Values from experiment

Researchers measured FePt (298 K) and found that its magnetic anisotropy constant is 6.6 MJ/m³.
When BaFe17ZnO27 (K1, hexagonal ferrite, 298 K) is measured, the magnetic anisotropy constant is 0.24 MJ/m³.
Researchers measured Dy (hcp, 4.2 K) and found that its magnetic anisotropy constant is -44 MJ/m³.
Researchers measured Fe (bcc) and found that its magnetic anisotropy constant is 0.044 MJ/m³.